- GaAs (film, apparent thermal emission activation energy, undoped MOVPE layer, for EL2): defect level below the conduction band (experimental) 830 meV
- ZnO (donor, muonium as hydrogen analogue, for Mu): defect level below the conduction band (experimental) 60 meV
- ZnO (donor, for Al): defect level below the conduction band (experimental) 51.55 meV
- GaAs (donor, As site, for S): defect level below the conduction band (experimental) 5.854 meV
- Ge (shallow donor, for As): defect level below the conduction band (experimental) 14.17 meV
- PtSb2 (donor, isolated, for Te): defect level below the conduction band (experimental) 2.3 meV
- GaP (donor, Li_P, for Li): defect level below the conduction band (experimental) 91 meV
- Hg0.69Cd0.31Te (deep donor, from fit to impurity absorption, for Fe, 300 K): defect level below the conduction band (experimental) 80 meV
- SiC (cubic, donor, C site, nitrogen assignment not proven, for N): defect level below the conduction band (experimental) 53.6 meV
- GaN (donor, Si-doped, extrapolated, for Si): defect level below the conduction band (experimental) 29 meV
- GaP (interstitial donor B, C3v symmetry, ionization energy, for Li): defect level below the conduction band (experimental) 88.3 meV
- Si (double donor, second donor level (+/++), optical, for Te, 5 K): defect level below the conduction band (experimental) 410.8 meV
- ZnSe (donor, for Al): defect level below the conduction band (experimental) 25.6 meV
- GaAs (shallow donor, for Se): defect level below the conduction band (experimental) 5.89 meV
- Si (donor, for Au): defect level below the conduction band (experimental) 774 meV
- SiC (P63mc, 6H, donor, hexagonal site, for N): defect level below the conduction band (experimental) 85.5 meV
- Al0.9Ga0.1N (donor, activation energy, for Si): defect level below the conduction band (experimental) 60 meV
- Si (donor, valley-orbit split 1s(T2) state, not ground state, for P): defect level below the conduction band (experimental) 33.9 meV
- SiC (6H, donor, C site, probably hexagonal site, for N): defect level below the conduction band (experimental) 85 meV
- SiC (P63mc, 4H, donor, deeper of two levels, for P): defect level below the conduction band (experimental) 93 meV
- Ge (donor, valley-orbit split 1s(T2) state, not ground state, for Sb): defect level below the conduction band (experimental) 10 meV
- Si (Fd-3m, diamond, donor, typical activation energy, for P, 300 K): defect level below the conduction band (experimental) 45 meV
- SiC (P63mc, 6H, donor, cubic-like site, for N): defect level below the conduction band (experimental) 142 meV
- CdTe (donor, Cd site, for Ga): defect level below the conduction band (experimental) 13.83 meV